Measured properties

Mn5Si2O8(OH)2 (P21/c, alleghanyite) by measurement -> density 4.02 g/cm³
Al2(SO4)3(H2O)18 (290 K) by measurement -> density 1.69 g/cm³
Pd0.895Ru0.105 (Pd-10 wt% Ru) by measurement -> density 12 g/cm³
SiO2 (coesite) by measurement -> density 2.915 g/cm³
CaTh(PO4)2 (P21, brabantite, calculated from X-ray cell, unheated) by measurement -> density 5.26 g/cm³
(NH4)2Ni(SO4)2(H2O)6 (298 K) by measurement -> density 1.923 g/cm³
NaK2Ca2TiSi7O19(OH) (tinaksite) by measurement -> density 2.82 g/cm³
Mg2BN2Br (powder, monoclinic, X-ray density) by measurement -> density 3.004 g/cm³
Pb5Sb4S11 (boulangerite, from specific gravity) by measurement -> density 6.2 g/cm³
Au (fcc, depends on mechanical history, 293 K) by measurement -> density 19.32 g/cm³
CdO (298 K) by measurement -> density 8.15 g/cm³
Ag2HgI4 (α (tetragonal)) by measurement -> density 6.02 g/cm³
V2O5(H2O)3 (navajoite, monoclinic) by measurement -> density 2.56 g/cm³
Nd2S3 (α) by measurement -> density 5.45 g/cm³
YAs (cubic) by measurement -> density 5.59 g/cm³
Fe2TiO5 (pseudobrookite) by measurement -> density 4.33 g/cm³
Ti2P by measurement -> density 4.67 g/cm³
AgTe (empressite, from X-ray cell) by measurement -> density 7.58 g/cm³
FeCO3 (R-3c, calcite type (siderite), 299 K) by measurement -> density 3.9436 g/cm³
Be (P63/mmc, hcp, X-ray density, 1273 K) by measurement -> density 1.756 g/cm³
SiC (hexagonal (synthetic moissanite)) by measurement -> density 3.22 g/cm³
ZnSiAs2 by measurement -> density 4.72 g/cm³
Hg3Se2Cl2 (cubic) by measurement -> density 7.65 g/cm³
Al(OH)3 (nordstrandite) by measurement -> density 2.44 g/cm³